Laboratory data

As measured, MgO (ceramic) is found to have a thermal conductivity of 39.8 W/(m K).

As measured, TiO2 (polycrystal, sample density 4.175 g/cm3, 300 K) is found to have a thermal conductivity of 8.4 W/(m K).

TiN (cubic, 293 K) was studied experimentally, and its thermal conductivity equals 13.4 W/(m K).

As measured, Pd0.603Ag0.397 (293 K) is found to have a thermal conductivity of 29.3 W/(m K).

NbB2 (hexagonal) was studied experimentally, and its thermal conductivity equals 16.8 W/(m K).

Os (273 to 373 K) was studied experimentally, and its thermal conductivity equals 86.9 W/(m K).

As measured, SiC (ceramic, α, sintered, 298 K) is found to have a thermal conductivity of 87.1 W/(m K).

As measured, Nd2Zr2O7 (Fd-3m, ceramic, pyrochlore, approximate value, 293 K) is found to have a thermal conductivity of 1.42 W/(m K).

As measured, Os (500 K) is found to have a thermal conductivity of 87 W/(m K).

As measured, ZrC (298 K) is found to have a thermal conductivity of 20.5 W/(m K).

As measured, Dy (in the basal plane, 200 K) is found to have a thermal conductivity of 9.3 W/(m K).

As measured, Ru (smoothed fit to data, 298 K) is found to have a thermal conductivity of 116.32 W/(m K).

ZrP2O7 (ceramic, about 96% dense, pressureless sintered, 298 K) was studied experimentally, and its thermal conductivity equals 0.95 W/(m K).

As measured, AgCl (Fm-3m, 300 K) is found to have a thermal conductivity of 1.19 W/(m K).

As measured, Ir (298 K) is found to have a thermal conductivity of 147.9 W/(m K).

As measured, Cu (pure, 373 K) is found to have a thermal conductivity of 377 W/(m K).